Laboratory data

composition & method & size of the valence band offset [eV] \\
\hline
AlAs ((001) face, AlAs grown on GaAs, no interlayer, with GaAs, GaAs's edge is higher, 298 K) & experiment & 0.42 \\
InN (P63mc, wurtzite, nonpolar sidewall of thick nanorod heterostructure, polarisation-free, with AlN, InN's edge is higher) & experiment & 1.4 \\
ZnSe (with Ge) & experiment & 1.4 \\
ZnTe (with Ge) & experiment & 0.95 \\
InAs (with GaSb, GaSb's edge is higher) & experiment & 0.51 \\
ZnS ((111) face, with Si) & experiment & 0.7 \\
PbTe ((100) face, amorphous Ge on PbTe(100), with Ge, Ge's edge is higher) & experiment & 0.35 \\
Si ((001) face, epitaxial oxide on Si with silicide interface layer, with Ba0.725Sr0.275O) & experiment & 1.3 \\
InP (with Si) & experiment & 0.57 \\
ZnSe (approximate value, with BeTe, BeTe's edge is higher) & experiment & 1 \\
In0.53Ga0.47As (low temperature, about 0 K, with InP, In0.53Ga0.47As's edge is higher, 0 K) & experiment & 0.36 \\
ZrO2 (film, (001) face, cubic, yttria-stabilised ZrO2, 3.0 nm epitaxial on Si(001), no interfacial oxide, with Si, Si's edge is higher) & experiment & 3.04 \\
MgO (MgO film on n-type Ge(001), with Ge, Ge's edge is higher) & experiment & 3.68 \\
PbTe (film, superlattice, derived from fitted carrier densities, with PbS, PbS's edge is higher) & experiment & 0.32 \\
CdTe (Sn is the alpha phase, with Sn, Sn's edge is higher) & experiment & 1 \\
TiO2 (rutile, rutile against anatase, rutile edge higher, with TiO2) & experiment & 0.7 \\
AlN ((0001) face, with GaN) & experiment & 0.5 \\
GaAs (with Al0.3Ga0.7As) & experiment & 0.14 \\
GaAs ((110) face, amorphous Si on GaAs(110), with Si) & experiment & 0.05 \\
Si ((100) face, with SiO2, Si's edge is higher) & experiment & 4.35 \\
GaAs ((110) face, (1x1) GaAs substrate, 14 A epitaxial Ge, with Ge) & experiment & 0.57 \\
Ga2O3 (β, CuI film by iodination of sputtered Cu, with CuI, 298 K) & experiment & 0.25 \\
CdTe (with Te) & experiment & 0.26 \\
ZnO (film, type-II, n-ZnO/p-ZnTe heterojunction, with ZnTe, ZnTe's edge is higher) & experiment & 3.1 \\
Ge (with Si, Ge's edge is higher) & experiment & 0.17 \\
MoS2 (monolayer, stacked monolayer heterobilayer, with WSe2, WSe2's edge is higher) & experiment & 0.83 \\
Ge ((110) face, with GaAs, Ge's edge is higher) & experiment & 0.53 \\
Ge (with SrHfO3, Ge's edge is higher) & experiment & 3.27 \\
Ga0.51In0.49P (with GaAs) & experiment & 0.24 \\
HfO2 (ALD HfO2, with Al0.25Ga0.75N, Al0.25Ga0.75N's edge is higher) & experiment & 0.9 \\
AlAs (with GaAs) & experiment & 0.44 \\
Lu2O3 (film, with Si) & experiment & 3 \\